The energy gap of uranium dodecaboride is 0 eV, as it is metallic.

What is the energy gap of Re2B? It has none, as it is a metal.